Measured properties

composition, source, Néel temperature [K]
La2CuO4 (inert-gas annealed), experimental, 308
"TbMnO3 (distorted perovskite, paramagnetic to incommensurate sinusoidal antiferromagnetic)", experimental, 40
(Na0.3Li0.7)2IrO3, experimental, 1.2
CrSb, experimental, 700
MnBr2(H2O)4, experimental, 2.125
YCrO3, experimental, 140.6
Cr0.9952Ni0.0048, experimental, 238
MnS (fcc cation lattice), experimental, 160
Pb(Fe0.5Nb0.5)O3 (powder), experimental, 144.1
Tm (oscillating z-component structure below this), experimental, 56
Mn (cubic), experimental, 95
CrSBr (exfoliated bilayer), experimental, 140.3